composition & method & elastic constant C22 [GPa] \\
\hline
SrSO4 (celestite, 298 K) & experiment & 106.1 \\
Zn4Si2O7(OH)2(H2O) (hemimorphite, 298 K) & experiment & 147 \\
(NH4)2BeF4 (260 K) & experiment & 23.4 \\
CaFeSi2O6 (hedenbergite, 298 K) & experiment & 176 \\
U (orthorhombic, 293 K) & experiment & 199.83 \\
Mg1.84Fe0.16SiO4 (olivine, 298 K) & experiment & 192 \\